In the laboratory, TeF4 shows a heat of fusion of 6.3 kcal/mol.
In the laboratory, GeTe (Fm-3m, galenite) shows a heat of fusion of 11 kcal/mol.
In the laboratory, Li2ZrCl6 shows a heat of fusion of 9.3 kcal/mol.
According to lab measurements, HgI2 has a heat of fusion of 4.4 kcal/mol.
According to lab measurements, Cd (P63/mmc, hexagonal close-packed) has a heat of fusion of 1.5 kcal/mol.
According to lab measurements, ErCl3 (C2/m, AlCl3 type) has a heat of fusion of 7.8 kcal/mol.
According to lab measurements, Na2SiO3 has a heat of fusion of 12 kcal/mol.
According to lab measurements, Li has a heat of fusion of 0.72 kcal/mol.
In the laboratory, N2 (solid, triple point) shows a heat of fusion of 0.17 kcal/mol.
In the laboratory, OsF6 shows a heat of fusion of 1.8 kcal/mol.
According to lab measurements, CO (solid, triple point) has a heat of fusion of 0.2 kcal/mol.
According to lab measurements, SiO2 (quartz) has a heat of fusion of 2 kcal/mol.
In the laboratory, InSb shows a heat of fusion of 12 kcal/mol.
In the laboratory, Ca2P2O7 (SOL-B) shows a heat of fusion of 24 kcal/mol.
According to lab measurements, SnBr4 has a heat of fusion of 3 kcal/mol.
According to lab measurements, Gd (β) has a heat of fusion of 2.4 kcal/mol.
In the laboratory, SnI4 shows a heat of fusion of 4.5 kcal/mol.
According to lab measurements, PH3 has a heat of fusion of 0.27 kcal/mol.
According to lab measurements, GdCl3 has a heat of fusion of 9.6 kcal/mol.
According to lab measurements, GdCl3 has a heat of fusion of 9.7 kcal/mol.
In the laboratory, PbBr2 shows a heat of fusion of 4.3 kcal/mol.
According to lab measurements, AgCN has a heat of fusion of 2.8 kcal/mol.
According to lab measurements, AgCN has a heat of fusion of 2.8 kcal/mol.
According to lab measurements, CaBr2 has a heat of fusion of 6.9 kcal/mol.
In the laboratory, H2O (ice) shows a heat of fusion of 1.4 kcal/mol.
According to lab measurements, Mg has a heat of fusion of 2 kcal/mol.
In the laboratory, HCl (solid) shows a heat of fusion of 0.47 kcal/mol.
According to lab measurements, MnS has a heat of fusion of 6.2 kcal/mol.
According to lab measurements, NH2OH (solid) has a heat of fusion of 3.9 kcal/mol.